Experimental results

## CuI (Fm-3m, α, face-centered cubic)
Measured results
melting point: 878 K